Values from experiment

In the laboratory, GaAs (donor, for Se) shows a defect level below the conduction band of 0.00597 eV.
In the laboratory, GaP (isoelectronic trap, for Mg-O pair) shows a defect level below the conduction band of 0.15 eV.
In the laboratory, Si (donor, thermal donor formed by heat treatment near 450 C, for SiO4 oxygen complex) shows a defect level below the conduction band of 0.13 eV.
According to lab measurements, Si (double acceptor, -/--, substitutional, for Zn) has a defect level below the conduction band of 0.47 eV.